Experimental results

By experiment, one obtains for Nd0.8Sr0.2Mn0.9Co0.1O3 (Pnma, powder, orthorhombic perovskite, mean B-O, mixed Mn/Co site, freeze-dried sample, for Mn-O) a bond length of 2 Å.

By experiment, one obtains for La2CuO4 (distorted K2NiF4 type, equatorial, approximate, for Cu-O) a bond length of 1.9 Å.